compound, source, unit cell
"Pt (Fm-3m, fcc, 293 K)", experimental, a = 3.916 Å